Q: What bond length has been measured for Ce2Sn5 (Ce2Sn5 type, minimum Ce-Ce spacing, for Ce-Ce)?
A: 3.5 Å.

Q: What bond length has been measured for SiC (same value for zincblende and wurtzite forms, for Si-C)?
A: 1.9 Å.

Q: What bond length has been measured for Mg2Al4Si5O18 (cordierite, mean of six, octahedral Mg site, for Mg-O)?
A: 2.1 Å.

Q: What bond length has been measured for FeO (Fm-3m, NaCl type (B1), for Fe-O)?
A: 2.2 Å.

Task: give the experimental result for NaN3 (R-3m, β, within azide group, for N-N).
Answer: bond length 1.2 Å

Q: What bond length has been measured for N2O4 (cubic, for N-N, 145 K)?
A: 1.7 Å.

Q: What bond length has been measured for ReB2 (P63/mmc, ReB2 type, for B-B)?
A: 1.8 Å.

Q: What bond length has been measured for (NH4)2MnF5 (Pnma, short bonds of elongated octahedron, for Mn-F)?
A: 1.8 Å.

Q: What bond length has been measured for LiF (Fm-3m, NaCl type, for Li-F)?
A: 2 Å.

Q: What bond length has been measured for NiAs2 (h, for As-As, 298 K)?
A: 2.4 Å.

Q: What bond length has been measured for Pu5Ru3 (I4/mcm, W5Si3 type, for Pu-Ru)?
A: 2.8 Å.

Task: give the experimental result for VO2 (mean over VO6 octahedron, below the phase transition, for V-O).
Answer: bond length 1.9 Å

Task: give the experimental result for MgSe (Fm-3m, NaCl type, for Mg-Se).
Answer: bond length 2.7 Å

Q: What bond length has been measured for Mg2SiO4 (modified spinel (β), average over polyhedra, for Mg-O, 298 K)?
A: 2.1 Å.

Q: What bond length has been measured for FeSb2 (Pnnm, marcasite, four of the six metal-anion distances, for Fe-Sb)?
A: 2.6 Å.

Task: give the experimental result for CaGeO3 (Pnma, GdFeO3-type perovskite, mean over the BO6 octahedron, for Ge-O).
Answer: bond length 1.9 Å

Q: What bond length has been measured for CsReCl4 (Ama2, terminal Cl above and below Re3 plane, for Re-Cl)?
A: 2.4 Å.

Q: What bond length has been measured for Mn(HSeO4)2 (mean, Se-OH bond, O is hydrogen donor, for Se-O)?
A: 1.7 Å.

Task: give the experimental result for KNCS (for C-S).
Answer: bond length 1.7 Å

Q: What bond length has been measured for BN (tetrahedrally bonded (sp3) form, for B-N)?
A: 1.6 Å.

Q: What bond length has been measured for Hg3(AsF6)2 (terminal Hg to F of AsF6 anion, for Hg-F)?
A: 2.4 Å.

Q: What bond length has been measured for K3CrO8 (I-42m, within peroxo group, for O-O)?
A: 1.5 Å.

Q: What bond length has been measured for Ne (Fm-3m, fcc, low temperature, for Ne-Ne)?
A: 3.2 Å.

Task: give the experimental result for K2SO3 (P-3m1, for S-O).
Answer: bond length 1.5 Å